Laboratory data

Task: give the experimental result for Na2SO4 (at 589 nm, thenardite, optically anisotropic).
Answer: refractive index 1.477

Q: What refractive index has been measured for SiO2 (quartz, rounded)?
A: 1.54.

Task: give the experimental result for Be2SiO4 (at 589 nm, phenakite, single value for birefringent crystal).
Answer: refractive index 1.66

Task: give the experimental result for KCu(CN)2 (at 589 nm, middle principal value).
Answer: refractive index 1.705

Q: What refractive index has been measured for Y2O3 (at 589 nm, B-type)?
A: 1.97.

Task: give the experimental result for NaH2PO3(H2O)2.5 (at 589 nm, monoclinic, middle principal value).
Answer: refractive index 1.431

Task: give the experimental result for NiSeO4(H2O)6 (at 656.3 nm, tetragonal, in the basal plane).
Answer: refractive index 1.5357

Q: What refractive index has been measured for InAs (at 206.6 nm)?
A: 1.434.

Task: give the experimental result for La(NO3)3(H2O)6 (P-1, at 589 nm, triclinic, middle principal value).
Answer: refractive index 1.552

Q: What refractive index has been measured for BaB2O4 (at 589.3 nm, β, in the basal plane)?
A: 1.6705.

Q: What refractive index has been measured for Li2Si2O5 (at 589 nm, orthorhombic, least principal value)?
A: 1.547.

Task: give the experimental result for CsAlSiO4 (at 589 nm, optically isotropic).
Answer: refractive index 1.574

Task: give the experimental result for Al2O3 (sapphire, mid-range infrared, rounded).
Answer: refractive index 1.7

Q: What refractive index has been measured for SiC (P63mc, at 616 nm, 4H, along c)?
A: 2.7033.

Q: What refractive index has been measured for SrF2 (at 157.6 nm, 293 K)?
A: 1.576.

Q: What refractive index has been measured for SiO2 (at 589 nm, high quartz, in the basal plane, 853 K)?
A: 1.5328.

Task: give the experimental result for Pt(NH3)2ClNO2 (at 589 nm, least principal value).
Answer: refractive index 1.764

Task: give the experimental result for Al2O3 (film, at 300 nm).
Answer: refractive index 1.69

Q: What refractive index has been measured for PbMoO4 (I41/a, at 1500 nm, along c)?
A: 2.1871.

Q: What refractive index has been measured for MgAl2O4 (Fd-3m, spinel, visible)?
A: 1.72.

Q: What refractive index has been measured for K2S2O6 (at 405 nm, in the basal plane, 298 K)?
A: 1.465.

Q: What refractive index has been measured for CaAl2(CO3)2(OH)4(H2O)3 (at 589 nm, alumohydrocalcite, triclinic)?
A: 1.553.

Task: give the experimental result for PbB4O7 (Pmn21, at 589 nm, lower of two listed indices).
Answer: refractive index 1.915

Task: give the experimental result for LiClO3 (at 589 nm, least principal value).
Answer: refractive index 1.63

Task: give the experimental result for Na2Cr2O7(H2O)2 (P21/m, at 589 nm, monoclinic, least principal value).
Answer: refractive index 1.661

Q: What refractive index has been measured for CaBa(CO3)2 (at 589 nm, alstonite, natural crystal, Alston, least principal value)?
A: 1.526.

Task: give the experimental result for PbWO4 (at 510 nm, at emission peak).
Answer: refractive index 2.2

Q: What refractive index has been measured for Fe2(MoO4)3(H2O)8 (at 589 nm, ferrimolybdite, greatest principal value)?
A: 2.04.

Task: give the experimental result for GaSb (F-43m, at 1700 nm, zincblende).
Answer: refractive index 4

Q: What refractive index has been measured for CaCuSiO4(H2O) (P21/c, at 589 nm, stringhamite, middle principal value)?
A: 1.717.

Task: give the experimental result for KNbO3 (at 1064 nm, orthorhombic, middle principal value, 293 K).
Answer: refractive index 2.2195

Task: give the experimental result for ZnS (F-43m, zincblende, red light).
Answer: refractive index 2.341